Task: give the experimental result for CsI.
Answer: Schottky defect formation energy 44 kcal/mol

Task: give the experimental result for KBr.
Answer: Schottky defect formation energy 56 kcal/mol